composition, source, heat capacity [J/(mol K)]
"PbO (red, tetragonal, 298 K)", experimental, 45.81
"W (commercially pure, 298 K)", experimental, 25.4
TiH2 (298.15 K), experimental, 30.28
Zr (273 K), experimental, 25.3